Reported measurements

Researchers measured In and found that its cohesive energy is 2.7 eV per atom. Researchers measured Mg (0 K) and found that its cohesive energy is 1.51 eV per atom. Researchers measured ZrSe2 and found that its cohesive energy is 5.09 eV per atom. When HgTe (298 K) is measured, the cohesive energy is 1.6 eV per atom.